Laboratory data

formula, source, density [g/cm³]
"Ca(ClO)2(H2O)3 (tetragonal, 293 K)", measured, 2.1
"NH4NO3 (solid, specific gravity 60/60 F, 289 K)", measured, 1.7
TaN (given as specific gravity), measured, 14
"Cu2O(SO4) (dolerophanite, X-ray density, 298 K)", measured, 4.2
Si (p+ diffused layer), measured, 2.3
"CaMnFe(PO4)2(OH)(H2O)2 (Pbca, wilhelmvierlingite, calculated from X-ray cell)", measured, 2.6
"TiB2 (hexagonal, whisker)", measured, 4.5
Ba(UO2)2(PO4)2(H2O)10 (uranocircite), measured, 3.5
"PbCu(SO4)(OH)2 (P21/m, linarite, measured specific gravity)", measured, 5.3
"Rb2Cr2O7 (P-1, triclinic, X-ray density)", measured, 3.2
W (listed as specific gravity), measured, 19
Lu2SiO5 (Ce-doped scintillator), measured, 7.4
"Al (99.5% purity, 293 K)", measured, 2.7
"Sr(PO3)2 (amorphous, melt-quenched glass)", measured, 3.1
Li (78 K), measured, 0.54
Al2Si2O5(OH)4 (nacrite), measured, 2.6
"PbAs2S4 (sartorite, measured specific gravity)", measured, 5
"YB(OH)4CO3 (Pbca, moydite-(Y), measured specific gravity)", measured, 3.1
Pb2F2O (P42/nmc), measured, 8.2
"Ne (Fm-3m, fcc)", measured, 1.4
"NaCl (solid at melting point, 1073.8 K)", measured, 1.9
BeO, measured, 3
"ZnCr2O4 (cubic, 288 K)", measured, 5.3
CeB4 (tetragonal), measured, 5.7
"La6PdGe2S14 (monoclinic, 173 K)", measured, 4.7
"K2SnS3(H2O)2 (orthorhombic, calculated from lattice parameters)", measured, 2.1
K2PtBr6 (Fm-3m), measured, 4.5
"Pb5(PO4)3Cl (P63/m, pyromorphite, calculated from cell)", measured, 7.1
"Fe (crystal at melting point, 1808 K)", measured, 7.3
CoI2, measured, 5.6
Fe3Al2(SiO4)3 (almandite garnet), measured, 4.2
Cu3SbS3.25 (tetrahedrite), measured, 5